Laboratory data

composition, source, static permittivity
"SiO2 (amorphous, vitreous silica, at 1 MHz, low hydroxyl, higher alkali, 573 K)", experimental, 4
"S (polycrystal, cast, aged, static)", experimental, 3.6
"PbTe (from measured phonon frequencies via Lyddane-Sachs-Teller relation, 298 K)", experimental, 400
"Ca0.75La0.25Ti0.75Al0.25O3 (ceramic, microwave)", experimental, 47
AlAs (300 K), experimental, 11
ZrO2 (approximate), experimental, 23
"BaTiO3 (perovskite, free (unclamped), low frequency, along a, 298 K)", experimental, 4000
"NH4H2PO4 (paraelectric, point group -42m, unclamped (constant stress), in the basal plane)", experimental, 56
"NaNO3 (at 100 kHz, 292 K)", experimental, 6.8
"Ca5Ta2HfO12 (ceramic, at 5.9 GHz)", experimental, 17
NaCl, experimental, 6.2
"Al2O3 (ceramic, at 48-62 Hz, >99% purity, zero open porosity)", experimental, 9
GdScO3 (along c), experimental, 29
"BaTiO3 (ceramic, poled, along poling axis, constant strain (clamped))", experimental, 1420
"CdTe (linear extrapolation to 0 K from data above 100 K, 0 K)", experimental, 10
"Nd2Ba0.5Sr0.5ZnO5 (ceramic, microwave frequency)", experimental, 26